| composition | core-level binding energy [eV], lab-measured |
|---|---|
| TiO2 (Ti 2p3/2, reference position, for Ti) | 458.7 |
| ZrO2 (1s, referenced to C 1s at 285.0 eV, for O) | 530.4 |